Experimental results

[experimental] Ag (273 to 869 K): volume thermal expansion coefficient = 64.7 10⁻⁶/K
[experimental] CaMgSi2O6 (diopside, 297 to 1273 K): volume thermal expansion coefficient = 33.3 10⁻⁶/K
[experimental] CaMgSiO4 (monticellite, 673 K): volume thermal expansion coefficient = 36 10⁻⁶/K
[experimental] Mg2Si2O6 (Pbcn, protoenstatite, mean above 1080 °C): volume thermal expansion coefficient = 39.4 10⁻⁶/K
[experimental] Ca2Mg5Si8O22(OH)2 (tremolite, 297 to 973 K): volume thermal expansion coefficient = 31.3 10⁻⁶/K
[experimental] Pb0.94Cd0.06TiO3 (ceramic, perovskite, mean, below Curie temperature): volume thermal expansion coefficient = -24 10⁻⁶/K
[experimental] NH4Cl (solid, sample i, 85 to 290 K): volume thermal expansion coefficient = 182 10⁻⁶/K
[experimental] Fe (273 to 573 K): volume thermal expansion coefficient = 44.1 10⁻⁶/K
[experimental] SiO2 (P42/mnm, stishovite): volume thermal expansion coefficient = 20 10⁻⁶/K
[experimental] SiO2 (quartz): volume thermal expansion coefficient = 34.3 10⁻⁶/K
[experimental] C (diamond, 298 K): volume thermal expansion coefficient = 2.9 10⁻⁶/K
[experimental] K (304.7 K): volume thermal expansion coefficient = 241.2 10⁻⁶/K
[experimental] CdF2: volume thermal expansion coefficient = 66 10⁻⁶/K
[experimental] CaAl2SiO6 (pyroxene, 298 to 1473 K): volume thermal expansion coefficient = 27.8 10⁻⁶/K
[experimental] LiTaO3 (trigonal, 298 K): volume thermal expansion coefficient = 36.3 10⁻⁶/K
[experimental] Na (87 to 290 K): volume thermal expansion coefficient = 186 10⁻⁶/K
[experimental] LiCl (Fm-3m, B1, 194 to 273 K): volume thermal expansion coefficient = 122 10⁻⁶/K
[experimental] BPO4 (I-4, powder, low-cristobalite type, 298 to 1173 K): volume thermal expansion coefficient = 28.2 10⁻⁶/K
[experimental] Al2O3 (corundum, 1000 K): volume thermal expansion coefficient = 27.3 10⁻⁶/K
[experimental] Co3O4 (Fd-3m, normal spinel, 300 K): volume thermal expansion coefficient = 14.8 10⁻⁶/K
[experimental] CaMgSi2O6 (diopside, 293 K): volume thermal expansion coefficient = 24 10⁻⁶/K
[experimental] LiAlSi2O6 (spodumene, 293 to 673 K): volume thermal expansion coefficient = 13.1 10⁻⁶/K
[experimental] HgI2 (tetragonal): volume thermal expansion coefficient = 64 10⁻⁶/K
[experimental] Sb (rhombohedral, 313 K): volume thermal expansion coefficient = 34.54 10⁻⁶/K